Laboratory data

formula	hyperfine field (experimental) [kOe]
Co2MnAl (Co site, low temperature, field is negative, for Co)	175